{"formula": "Cu (for Cr, 1073 to 1343 K)", "source": "measured", "diffusion prefactor D0 [cm²/s]": 1.02}
{"formula": "Fe (α, for Fe)", "source": "measured", "diffusion prefactor D0 [cm²/s]": 1.9}
{"formula": "Cu0.795Sn0.205 (for Sn, 713 to 848 K)", "source": "measured", "diffusion prefactor D0 [cm²/s]": 2400}
{"formula": "Ti (Im-3m, β, for H)", "source": "measured", "diffusion prefactor D0 [cm²/s]": 0.00195}
{"formula": "Nb (Im-3m, bcc, dilute limit, below 250 K, for H)", "source": "measured", "diffusion prefactor D0 [cm²/s]": 9e-05}
{"formula": "Ce (Im-3m, δ (bcc, A2), for Ce, 992 to 1044 K)", "source": "measured", "diffusion prefactor D0 [cm²/s]": 0.012}
{"formula": "Na2Si2O5 (amorphous, glass, self-diffusion, for Na, 573 to 723 K)", "source": "measured", "diffusion prefactor D0 [cm²/s]": 0.032}
{"formula": "Ni (for Ni)", "source": "measured", "diffusion prefactor D0 [cm²/s]": 1.9}
{"formula": "Ni55.3Al44.7 (Pm-3m, B2, for In)", "source": "measured", "diffusion prefactor D0 [cm²/s]": 11}
{"formula": "Nb (for N, 773 to 873 K)", "source": "measured", "diffusion prefactor D0 [cm²/s]": 0.000805}
{"formula": "AgCl (for Cl, 573 to 673 K)", "source": "measured", "diffusion prefactor D0 [cm²/s]": 133}
{"formula": "Ca0.13Zr0.87O1.87 (Fm-3m, cubic fluorite, high-temperature regime, above 1430 C, for O)", "source": "measured", "diffusion prefactor D0 [cm²/s]": 0.00021}
{"formula": "Al2O3 (polycrystal, α, for Al, 1943 to 2178 K)", "source": "measured", "diffusion prefactor D0 [cm²/s]": 28}
{"formula": "ZnO (possibly enhanced by gamma radiation from tracer source, for Zn, 928 to 1643 K)", "source": "measured", "diffusion prefactor D0 [cm²/s]": 3.5}
{"formula": "Er (hexagonal, for Er, in the basal plane, 1475 to 1685 K)", "source": "measured", "diffusion prefactor D0 [cm²/s]": 4.51}
{"formula": "SiO2 (amorphous, film, Ga2O3 vapor, H2 + N2 + H2O, for Ga)", "source": "measured", "diffusion prefactor D0 [cm²/s]": 104000}